Mg3Al2Si3O12 is characterized by a band gap of 8.7 eV.

MgZn is a metallic conductor, and has no band gap.